formula	hyperfine field (experimental) [kOe]
Fe0.7Ru0.3 (P63/mmc, hcp, approximate, same value across 15-30 at.% Ru, for Fe, 6 K)	11
Fe5C2 (second of three Fe sites, for Fe, 298 K)	184
CuCr2Te4 (Fd-3m, spinel, for Cr, 77 K)	145
Rh2MnPb (Fm-3m, L2_1 Heusler, 111Cd probe at Pb site, 2 at% Pb replaced by In, for Cd, 273 K)	84
Fe (α, for Fe, 77 K)	337
Fe2O3 (alpha, for Fe, 300 K)	515
Fe2O3 (maghemite (γ, spinel), octahedral (B) site, for Fe)	499
FeCl2 (amorphous, film, mean of distribution, extrapolated to 0 K, for Fe, 0 K)	140